Measured properties

PbTl2P4O12 (I-4) by measurement -> unit cell a = 7.591 Å, c = 10.356 Å
SrSe (Fm-3m, rock salt) by measurement -> unit cell a = 6.246 Å
BaTiO3 (cubic, at the cubic-tetragonal transition temperature) by measurement -> unit cell a = 4.01 Å
RhHg2 (P4/mmm, PtHg2 type) by measurement -> unit cell a = 4.551 Å, c = 2.998 Å